Measurements on Al2O3 yield a bulk plasmon energy of 25 eV. By experiment, one obtains for Ti0.92Al0.08 (P63/mmc, α (hcp)) a bulk plasmon energy of 17.4 eV. Measurements on Cd (volume plasmon, from optical energy-loss function) yield a bulk plasmon energy of 8.8 eV. Measurements on As2S3 (along c) yield a bulk plasmon energy of 19.9 eV.